formula, source, diffusion prefactor D0 [cm²/s]
"Al (for Au, 642 to 928 K)", lab-measured, 0.131
"Ni0.698Co0.302 (57Co tracer, for Co, 853 to 1253 K)", lab-measured, 0.98
Ge (for Bi), lab-measured, 3
"V (for Ta, 1373 to 2073 K)", lab-measured, 0.244
"Ti0.92Sn0.08 (β, for Sn, 1363 to 1523 K)", lab-measured, 0.00027
"U (polycrystal, gamma, for Ni, 1060 to 1312 K)", lab-measured, 0.000536
"Si (Fd-3m, diamond, lattice self-diffusion, for Si)", lab-measured, 1460
"Ag0.9911Sb0.0089 (for Ag, 843 to 1163 K)", lab-measured, 0.302
"Co (for Co, 1043 to 1321 K)", lab-measured, 0.5
"Si3N4 (α, for Si)", lab-measured, 6.4e-10
"Ag (for Au, 903 to 1283 K)", lab-measured, 0.85
Al (for H), lab-measured, 0.424